Laboratory data

- Ag2O: standard entropy (measured) 121.39 J/(mol K)
- SrO2 (298 K): standard entropy (measured) 62 J/(mol K)
- SnO (tetragonal, 298 K): standard entropy (measured) 57.17 J/(mol K)
- PbF2 (298 K): standard entropy (measured) 113 J/(mol K)
- Au2O3: standard entropy (measured) 130 J/(mol K)
- Bi2O3 (monoclinic, 298 K): standard entropy (measured) 151.5 J/(mol K)
- U3Si5 (hexagonal): standard entropy (measured) 231 J/(mol K)
- CaCO3 (298.15 K): standard entropy (measured) 92.9 J/(mol K)